Al2O3 (α, theoretical density) | experimental | density 3.98 g/cm³
(N2H4)2H2GeF6 (monoclinic, 298 K) | experimental | density 2.406 g/cm³
CdTm2S4 (Fd-3m, spinel) | experimental | density 5.63 g/cm³
Tl (α, 293 K) | experimental | density 11.85 g/cm³
Bi | experimental | density 9.827 g/cm³
Fe2O3 (α, theoretical (fully dense) value) | experimental | density 5.27 g/cm³
CaSe | experimental | density 3.8 g/cm³
Cs2Mn(NH2)4 (monoclinic) | experimental | density 3.02 g/cm³
CaO (300 K) | experimental | density 3.349 g/cm³
BaY2S4 (Pnma, CaFe2O4 type) | experimental | density 4.1 g/cm³
SrSO4 (Pnma, celestine, approximate value for mineral) | experimental | density 3.98 g/cm³
NH4CdCl3 (Pnma, orthorhombic) | experimental | density 2.92 g/cm³
Cu(NH3)4SO4(H2O) (rhombic) | experimental | density 1.81 g/cm³
Al2O3 (polycrystal, α, multi-filament fibre, 15-25 um diameter, typical value) | experimental | density 3.95 g/cm³
KNd(SO4)2 (P-1, triclinic) | experimental | density 3.7 g/cm³
Mn(NO3)2 | experimental | density 2.2 g/cm³